Laboratory data

According to lab measurements, SiO2 (low quartz, along c) has a linear thermal expansion coefficient of 9 10⁻⁶/K.
According to lab measurements, SrCO3 (strontianite, along c, 300 K) has a linear thermal expansion coefficient of 36.5 10⁻⁶/K.
In the laboratory, Pt (polycrystal, 82 to 289 K) shows a linear thermal expansion coefficient of 8 10⁻⁶/K.
According to lab measurements, Ti (polycrystal, commercially pure, 99.5% Ti, wrought, 293 to 813 K) has a linear thermal expansion coefficient of 9.7 10⁻⁶/K.
According to lab measurements, NaCl (Fm-3m, rock-salt, 300 K) has a linear thermal expansion coefficient of 39 10⁻⁶/K.
In the laboratory, CaO (298 to 1073 K) shows a linear thermal expansion coefficient of 13.73 10⁻⁶/K.
According to lab measurements, Nd (1000 K) has a linear thermal expansion coefficient of 11.3 10⁻⁶/K.
In the laboratory, Er (673 K) shows a linear thermal expansion coefficient of 11.5 10⁻⁶/K.
In the laboratory, V2AsC (211 MAX phase, along a) shows a linear thermal expansion coefficient of 7.2 10⁻⁶/K.
According to lab measurements, Mg(OH)2 (brucite, along c, 300 to 650 K) has a linear thermal expansion coefficient of 59 10⁻⁶/K.
According to lab measurements, Gd3Sc2Ga3O12 (Nd-doped) has a linear thermal expansion coefficient of 7.5 10⁻⁶/K.
According to lab measurements, Rh (293 to 373 K) has a linear thermal expansion coefficient of 7.8 10⁻⁶/K.
According to lab measurements, Al0.5Ga0.5PO4 (low cristobalite, orthorhombic, mean below transition to cubic phase, along c) has a linear thermal expansion coefficient of 30.4 10⁻⁶/K.
In the laboratory, Ge (Fd-3m, diamond, 80 K) shows a linear thermal expansion coefficient of 1.05 10⁻⁶/K.
According to lab measurements, SiC has a linear thermal expansion coefficient of 3.06 10⁻⁶/K.
In the laboratory, Si3N4 (ceramic, with 6% CeO2 additive, 711 to 994 K) shows a linear thermal expansion coefficient of 3.6 10⁻⁶/K.